formula, source, unit cell
"KLi2(OH)3 (monoclinic, unique axis c, gamma = 103.12 deg)", measured, "a = 6.134 Å, b = 5.81 Å, c = 5.197 Å"
"PrNi2B2C (I4/mmm, 298 K)", measured, c = 10.033 Å
"BaMg2Pb2 (P4/nmm, CaBe2Ge2 type)", measured, "a = 5 Å, c = 12.11 Å"
Cu5Cd8 (γ-brass), measured, a = 9.615 Å
"Li3In2(PO4)3 (β, monoclinic high-temperature modification)", measured, b = 8.888 Å
"LuFeO3 (powder, orthorhombic perovskite, Pbnm setting)", measured, "a = 5.218 Å, b = 5.556 Å, c = 7.575 Å"
K2Se(S2O3)2(H2O)1.5 (orthorhombic), measured, "a = 20.18 Å, b = 9.21 Å, c = 12.24 Å"
"Ga0.27In0.73P0.40As0.60 (F-43m, zincblende, lattice matched to InP)", measured, a = 5.869 Å
"Fe2SiO4 (fayalite, Pbnm setting)", measured, "a = 4.83 Å, b = 10.49 Å, c = 6.1 Å"
"Hg4GeS6 (low-temperature, monoclinic)", measured, b = 7.171 Å
"AlN (Fm-3m, powder, rock-salt (B1))", measured, a = 4.045 Å
"Mg(OH)2 (P-3m1, brucite)", measured, "a = 3.15 Å, c = 4.77 Å"
"Rh2ZnO4 (Fd-3m, spinel)", measured, a = 8.537 Å
"VO2 (P42/mnm, rutile, 346 K)", measured, "a = 4.551 Å, c = 2.851 Å"
"Ni10P3Sn5 (Ni10P3Sn5 type, triclinic, in Ni-P-Sn sample annealed at 200 °C)", measured, b = 8.39 Å
Tl2Ba2CuO6 (tetragonal), measured, "a = 3.87 Å, c = 23.24 Å"